Values from experiment

- SiO2 (amorphous, film, approximate, thermally grown gate oxide): breakdown field (experimental) 13 MV/cm
- BaTiO3 (ceramic): breakdown field (experimental) 0.02 MV/cm